{"formula": "CsC60 (body-centred orthorhombic, 283 K)", "source": "measured", "unit cell": "a = 9.095 Å, b = 10.225 Å, c = 14.173 Å"}